The band gap of UPd₂Sn is 0 eV, as it is metallic.

For PdSSe, Eg = 0.65 eV.

LaPd₃ has no band gap: it is a metal.

YPd₂Pb is a metallic conductor, and has no band gap.